Al0.4Ga0.6Sb
Forbidden gap: 1.16 eV

SrAlSi
Forbidden gap: 0 eV

Th₃Al₂
Forbidden gap: 0 eV

Pd₂ZrAl
Forbidden gap: 0 eV